formula, source, unit cell
"LiPb (Pm-3m, β, CsCl type, high-temperature phase)", measured, a = 3.529 Å
PtS (tetragonal), measured, "a = 3.47 Å, c = 6.11 Å"
ThO2 (face-centred cubic), measured, a = 5.596 Å
(N2H6)2F2GeF6, measured, "a = 5.408 Å, b = 13.721 Å, c = 10.832 Å"
FeB49, measured, "a = 10.951 Å, c = 23.861 Å"
"NaPb3 (Pm-3m, AuCu3 I type (L1_2))", measured, a = 4.884 Å
SrSO4 (barite), measured, "a = 8.359 Å, b = 5.352 Å, c = 6.866 Å"
CeO2 (cerianite), measured, a = 5.411 Å
Bi4Te5 (P-3m1), measured, "a = 4.411 Å, c = 54.33 Å"
Ti0.333Fe0.242Al0.425 (298 K), measured, a = 12.08 Å
"NH4NO3 (tetragonal, G0_9 type, 357 to 398 K)", measured, a = 5.75 Å
"CsPF6 (powder, cubic)", measured, a = 8.218 Å
"Pb9Cu8Ag3Cl21(OH)16(H2O)2 (boleite, isometric (cubic) interpretation)", measured, a = 15.4 Å
"NdFeAsO (P4/nmm, ZrCuSiAs type)", measured, "a = 3.976 Å, c = 8.647 Å"
FeAsO4(H2O)2 (scorodite), measured, "a = 10.03 Å, b = 10.32 Å, c = 8.92 Å"
"ZrSiO4 (I41/amd, zircon)", measured, "a = 6.59 Å, c = 5.94 Å"
"Bi2Sr2CaCu2O8 (orthorhombic subcell, Amaa setting)", measured, "a = 5.399 Å, b = 5.414 Å, c = 30.904 Å"
Mg0.7Li0.15Sc0.15SiO3 (protopyroxene), measured, "a = 9.251 Å, b = 8.773 Å, c = 5.377 Å"
AlO(OH) (boehmite), measured, "a = 2.868 Å, b = 12.227 Å, c = 3.7 Å"
Cu2S (hexagonal), measured, a = 3.96 Å
"CdHo2S4 (Fd-3m, spinel, spinel form obtained at 700 C)", measured, a = 11.17 Å
"La0.8Y0.2TiO3 (powder, orthorhombic perovskite, 298 K)", measured, "a = 5.566 Å, b = 5.623 Å, c = 7.93 Å"
Al4(SO4)(OH)10(H2O)5 (felsöbanyaite), measured, "a = 22.556 Å, c = 19.032 Å"
Mn3B4 (Ta3B4 type), measured, "a = 3.032 Å, b = 12.86 Å, c = 2.96 Å"